Laboratory data

[experimental] NpC0.95 (antiferromagnetic between 190 K and 317 K): Curie temperature = 190 K
[experimental] MnFe2O4 (polycrystal, spinel, quenched from 1150 C): Curie temperature = 610 K
[experimental] La0.95Ba0.05Mn0.95Ti0.05O3 (practically independent of composition): Curie temperature = 140 K
[experimental] CaCu3Fe2Re2O12 (quadruple perovskite): Curie temperature = 560 K
[experimental] Sr1.8Eu0.2FeMoO6 (Fm-3m, cubic double perovskite, 23.09% Fe/Mo antisite defects): Curie temperature = 414 K
[experimental] ZrFe2 (approximate): Curie temperature = 620 K
[experimental] Nd0.25La0.25Ca0.5MnO3 (approximate, on cooling from charge-ordered state): Curie temperature = 140 K
[experimental] HoTiFe11: Curie temperature = 518 K